Measured properties

By experiment, one obtains for NbP2S8 (P-4n2, within S2 pairs, for S-S) a bond length of 2.014 Å. By experiment, one obtains for SrTiO3 (Pm-3m, cubic perovskite, for Sr-O) a bond length of 2.761 Å. By experiment, one obtains for CuSiO3(H2O) (R-3, dioptase, shortest, terminal oxygen, for Si-O) a bond length of 1.6 Å. Measurements on CsCr3O8 (Cr(III), octahedral, for Cr-O) yield a bond length of 1.96 Å. By experiment, one obtains for (NH4)2CrO4 (chromate ion Cr-O bond, for Cr-O) a bond length of 1.66 Å. By experiment, one obtains for Tm (for Tm-Tm) a bond length of 3.446 Å. By experiment, one obtains for VF4 (ZrCl4 type, shortest of the inequivalent bonds, for V-F) a bond length of 1.696 Å. By experiment, one obtains for Ca4(Si2O6)(CO3)(OH)2 (fukalite, MDO1 polytype, average over silicate tetrahedra, for Si-O) a bond length of 1.617 Å. By experiment, one obtains for LiOH (P4/nmm, tetragonal, for Li-O) a bond length of 1.963 Å. Measurements on CsAl(SO4)2(H2O)12 (alum, water H2O(1), second H, for O-H) yield a bond length of 0.968 Å. By experiment, one obtains for Bi2Mo3O12 (powder, ordered defect scheelite, Mo(3)-O(6) weak bond, longest of five, for Mo-O) a bond length of 2.48 Å. By experiment, one obtains for K2OsO2Cl4 (I4/mmm, tetragonal, for Os-O) a bond length of 1.75 Å. Measurements on K3Mo2(SO4)4(H2O)3.5 (metal-metal bond of order 3.5 in dimer, for Mo-Mo) yield a bond length of 2.164 Å. Measurements on Nd (for Nd-Nd) yield a bond length of 3.628 Å. By experiment, one obtains for KAlSi3O8 (microcline, Al in fourfold coordination, for Al-O) a bond length of 1.75 Å. Measurements on CoOOH (R-3m, for Co-O) yield a bond length of 1.94 Å. By experiment, one obtains for La0.7Ca0.15Sr0.15Mn0.925Ga0.075O3 (R-3c, polycrystal, rhombohedral perovskite, for Mn-O, 298 K) a bond length of 1.957 Å. By experiment, one obtains for IrAs3 (Im-3, skutterudite, for Ir-As) a bond length of 2.441 Å. Measurements on Ho (P63/mmc, hcp, for Ho-Ho, 298 K) yield a bond length of 3.49 Å. Measurements on NbO2 (I41/a, low-temperature tetragonal (distorted rutile), Nb(1)-O(4'), for Nb-O) yield a bond length of 2.01 Å. By experiment, one obtains for C (graphite, within the layers, for C-C) a bond length of 1.42 Å. Measurements on YBa2Cu3O7 (Pmmm, orthorhombic, Cu(2)-O(2) in-plane bond, for Cu-O) yield a bond length of 1.932 Å. By experiment, one obtains for CaB3O4(OH)3(H2O) (P21, colemanite, ferroelectric, hydroxyl IV, for O-H) a bond length of 0.96 Å. By experiment, one obtains for CuTeCl (I41/amd, for Cu-Te) a bond length of 2.631 Å.